## Pu (γ)
Measured results
unit cell: a = 3.159 Å, b = 5.768 Å, c = 10.162 Å

## NaSi7O13(OH)3(H2O)3 (magadiite, natural, monoclinic indexing)
Measured results
unit cell: a = 7.22 Å, b = 15.7 Å, c = 6.91 Å

## Hg2Co2F6O (Fd-3m, pyrochlore)
Measured results
unit cell: a = 10.419 Å

## PbSe (Fm-3m, rock-salt)
Measured results
unit cell: a = 6.152 Å

## La1.95Ca0.05CuO4 (orthorhombic, nominal O4, 298 K)
Measured results
unit cell: c = 13.149 Å

## I (oC8, 298 K)
Measured results
unit cell: a = 7.268 Å, b = 4.797 Å, c = 9.797 Å

## C (hexagonal)
Measured results
unit cell: a = 2.46 Å, c = 6.71 Å

## Mn2SiO4 (tephroite (olivine), synthetic)
Measured results
unit cell: a = 4.903 Å, b = 10.604 Å, c = 6.258 Å

## ZrF2
Measured results
unit cell: a = 4.09 Å, b = 4.91 Å, c = 6.56 Å

## Nd2(OH)4SO4(H2O)2 (powder)
Measured results
unit cell: a = 16.742 Å, b = 3.831 Å, c = 6.337 Å

## AgGaS2 (I-42d, 298 K)
Measured results
unit cell: a = 5.763 Å, c = 10.313 Å

## CaTb0.5Nb0.5O3 (monoclinic perovskite)
Measured results
unit cell: a = 4.03 Å, b = 4.03 Å, c = 4.03 Å

## La2NiGe (I4/mcm, superstructure to the Cr5B3 type)
Measured results
unit cell: a = 7.947 Å, c = 14.262 Å

## Fe5SiB2 (I4/mcm, Cr5B3 type)
Measured results
unit cell: a = 5.54 Å, c = 10.32 Å

## Li0.7Zn0.2Ti0.2V0.2Fe1.7O4 (Fd-3m, ceramic, spinel)
Measured results
unit cell: a = 8.356 Å

## Co(NH3)6I3 (J2_1 or related)
Measured results
unit cell: a = 10.91 Å

## Li0.5SnNbSe3
Measured results
unit cell: c = 37.28 Å

## Bi2Sr2CaCu2O8 (2212, orthorhombic Fmmm)
Measured results
unit cell: a = 5.4 Å, b = 5.4 Å, c = 30.9 Å

## Se (β'-monoclinic, triclinic cell)
Measured results
unit cell: a = 12.82 Å, c = 9.43 Å

## Ag7GeSe5I (cubic)
Measured results
unit cell: a = 10.986 Å

## CePd2Ge2 (I4/mmm, CeAl2Ga2 type)
Measured results
unit cell: a = 4.369 Å, c = 10.055 Å

## ZnSe (F-43m, zincblende, 298 K)
Measured results
unit cell: a = 5.661 Å

## InAs0.91Sb0.09 (F-43m, film, zincblende, 298 K)
Measured results
unit cell: a = 6.081 Å

## Tl2Ba2CuO6 (Tl-2201 orthorhombic, nominal formula, Tl-deficient, not superconducting above 4 K)
Measured results
unit cell: a = 5.451 Å, b = 5.511 Å, c = 23.199 Å

## Se (β (red, monoclinic), 298 K)
Measured results
unit cell: a = 12.76 Å, b = 8.06 Å, c = 9.27 Å

## La0.826Y0.334Sc2.84(BO3)4 (R32, huntite type)
Measured results
unit cell: a = 9.819 Å, c = 7.989 Å

## Yb (fcc, 298 K)
Measured results
unit cell: a = 5.483 Å

## BSr2Ca2Cu3O9 (tetragonal, oxygen content 9+delta)
Measured results
unit cell: a = 3.821 Å, c = 13.854 Å

## Mo5.25Nb0.75Se8
Measured results
unit cell: a = 9.6 Å, c = 11.16 Å

## Co2.86Fe0.14Sn2S2 (trigonal, hexagonal axes)
Measured results
unit cell: a = 5.368 Å, c = 13.188 Å

## IrSb2
Measured results
unit cell: a = 6.595 Å, b = 6.549 Å, c = 6.695 Å

## Hf (P63/mmc, alpha, hcp)
Measured results
unit cell: c = 5.041 Å